Task: give the experimental result for SiO2 (amorphous, listed as quartz, values of fused quartz).
Answer: density 2.2 g/cm³

Task: give the experimental result for Fe (γ fcc, 1189 K).
Answer: density 7.646 g/cm³

Q: What density has been measured for BeCl2 (Ibam, orthorhombic)?
A: 1.899 g/cm³.

Q: What density has been measured for Ga2(SeO4)3 (R-3, powder, rhombohedral, X-ray density)?
A: 4.13 g/cm³.

Task: give the experimental result for ZrO2 (P21/c, baddeleyite).
Answer: density 5.81 g/cm³

Task: give the experimental result for Tb (at STP).
Answer: density 8.25 g/cm³

Q: What density has been measured for BaTi0.96Zr0.04O3 (powder, cubic, X-ray density)?
A: 6.017 g/cm³.

Task: give the experimental result for (NH4)2Se(S2O3)2(H2O)1.5 (Pbcn, orthorhombic).
Answer: density 2.03 g/cm³

Q: What density has been measured for Pt0.826Rh0.174 (polycrystal, nominal 10 wt% Rh, 298 K)?
A: 20 g/cm³.

Q: What density has been measured for Ga (A11, 298 K)?
A: 5.97 g/cm³.

Q: What density has been measured for MgSO4(H2O)7 (epsomite, from specific gravity)?
A: 1.68 g/cm³.

Task: give the experimental result for Cr (Im-3m, bcc, 293 K).
Answer: density 7.19 g/cm³

Q: What density has been measured for Pb5(PO4)3Cl (pyromorphite)?
A: 6.7 g/cm³.

Task: give the experimental result for K2S3.
Answer: density 2.1 g/cm³

Task: give the experimental result for Eu.
Answer: density 5.166 g/cm³

Q: What density has been measured for HBO2 (P-43n, metaborite, cubic, calculated from X-ray cell)?
A: 2.489 g/cm³.